Bi (conductivity, 291 K) | experimental | resistivity 116 μΩ cm
Nb (printed as conductivity, 273 K) | experimental | resistivity 15.2 μΩ cm